Experiment gives MgO (periclase) a density of 3583 kg/m³.
Experiment gives Np (α-Np, 298 K) a density of 20250 kg/m³.